| compound | bulk modulus [GPa], measured |
|---|---|
| Tc (P63/mmc, polycrystal, hcp, 298 K) | 281 |
| KCl (adiabatic, 500 K) | 16 |